According to lab measurements, Al (electrode, literature value used for barrier calculation) has a work function of 4.28 eV. In the laboratory, Ca (fcc) shows a work function of 2.9 eV. In the laboratory, GaAs (p-type) shows a work function of 4.7 eV. According to lab measurements, Ti has a work function of 4.13 eV. According to lab measurements, W ((110) face, bcc) has a work function of 5.27 eV. According to lab measurements, Y2O3 (activated at 1723-1773 K, Richardson constant 0.55) has a work function of 2 eV. According to lab measurements, Cu has a work function of 4.86 eV. In the laboratory, LaB6 (film, evaporated on polycrystalline Re, activated by flashing to 1500 C, 300 K) shows a work function of 2.536 eV. According to lab measurements, LaB6 has a work function of 2.8 eV. According to lab measurements, Sb ((100) face) has a work function of 4.7 eV. According to lab measurements, Cs (polycrystal) has a work function of 1.95 eV. According to lab measurements, Sc (polycrystal) has a work function of 3.3 eV. According to lab measurements, Zr has a work function of 4.09 eV. According to lab measurements, Cu (average over several experimental determinations) has a work function of 4.4 eV. In the laboratory, Cu (Fm-3m, polycrystal, fcc) shows a work function of 4.4 eV. According to lab measurements, Rb (Im-3m, bcc, 298 K) has a work function of 2.261 eV. According to lab measurements, Ni (Richardson value with A = 1380 A/cm2/K2) has a work function of 5.03 eV. According to lab measurements, Al (Fm-3m, fcc (A1)) has a work function of 4.23 eV. According to lab measurements, Zn (W0 in W = W0 + alpha T, extrapolated to 0 K) has a work function of 4.3 eV. According to lab measurements, Ir (zero-temperature intercept of linear fit in T) has a work function of 5.4 eV. According to lab measurements, W ((221) face, 78 K) has a work function of 4.3 eV. In the laboratory, ZnO ((10-10) face, sputtered and annealed, extrapolated to time zero after annealing) shows a work function of 5.05 eV. In the laboratory, Cu ((111) face, clean surface) shows a work function of 4.94 eV. According to lab measurements, Pd (film) has a work function of 5.17 eV. In the laboratory, Tl (polycrystal) shows a work function of 3.7 eV. According to lab measurements, Sb2Te3 (bulk material value) has a work function of 4.45 eV. According to lab measurements, W (average over crystal faces) has a work function of 4.52 eV. According to lab measurements, W (Richardson plot, bulk metal) has a work function of 4.54 eV. According to lab measurements, Cu2ZnSnS4 (slight residual surface contamination) has a work function of 4.68 eV. According to lab measurements, Ag (polycrystal, not well substantiated) has a work function of 4.26 eV. According to lab measurements, Lu2O3 (film, coating on metal, extrapolated to 0 K from linear high-temperature fit) has a work function of 2.3 eV. According to lab measurements, TiC ((100) face) has a work function of 3.8 eV.